Reported measurements

## Si3N4 (ceramic, hot-pressed with 1% MgO, 298 K)
Measured results
density: 3.21 g/cm³

## MnSiO3 (rhodonite, natural mineral, may contain Ca)
Measured results
density: 3.57 g/cm³

## U4O9 (cubic)
Measured results
density: 11.2 g/cm³

## CrB (tetragonal, theoretical density)
Measured results
density: 6.14 g/cm³

## CeO2 (cubic)
Measured results
density: 7.2 g/cm³

## KAlSi2O6 (leucite, natural mineral, specific gravity)
Measured results
density: 2.47 g/cm³

## Ca3Al2(SiO4)3 (Ia-3d, grossular (tsavolite), natural gem, Cr/V-coloured)
Measured results
density: 3.61 g/cm³

## K (solid at melting point, 336.53 K)
Measured results
density: 0.847 g/cm³

## AgSCN
Measured results
density: 4 g/cm³

## RbAuClBr3
Measured results
density: 4.7 g/cm³

## Pb4(SO4)(CO3)2(OH)2 (leadhillite, printed as specific gravity)
Measured results
density: 6.55 g/cm³

## Na1.87Mg1.18Si4.94O12 (majorite garnet, 298 K)
Measured results
density: 3.606 g/cm³